Measured properties

[measured] Na2CrO4: melting point = 794 °C
[measured] H3Sb: melting point = -88.5 °C
[measured] EuCdGeSe4 (congruent): melting point = 882 °C
[measured] GaSb: melting point = 728 °C
[measured] K2CO3: melting point = 894 °C
[measured] MnTe2 (incongruent (peritectic)): melting point = 735 °C
[measured] Mn3La2(NO3)12(H2O)24 (R-3, incongruent, transition to lower hydrate): melting point = 87.2 °C
[measured] InI3 (yellow form): melting point = 210 °C
[measured] LaFeO3 (approximate value): melting point = 1880 °C
[measured] MgCl2(H2O)12 (congruent, under own vapour pressure): melting point = -16.4 °C
[measured] Pd7Te3: melting point = 830 °C
[measured] Na3AsO4(H2O)12: melting point = 86 °C
[measured] MnTe (NiAs type): melting point = 1153 °C
[measured] Au (fcc): melting point = 1063 °C
[measured] CaGa2S4 (orthorhombic): melting point = 1150 °C
[measured] K2Ta10O26 (incongruent): melting point = 1645 °C
[measured] BaO: melting point = 2013 °C
[measured] Pt3Al2 (incongruent): melting point = 1397 °C
[measured] Tc (P63/mmc, hcp): melting point = 2167 °C
[measured] NaH: melting point = 638 °C
[measured] Zr6Si5 (congruent): melting point = 2250 °C
[measured] Rb2Se (Fm-3m, antifluorite): melting point = 733 °C
[measured] B6H10 (Cmc21): melting point = -65.1 °C
[measured] Ni (ccp): melting point = 1452 °C